Experimental results

SiO2 (tridymite (orthorhombic P212121), between 100 and 200 C) by measurement -> unit cell b = 5.02 Å, c = 8.15 Å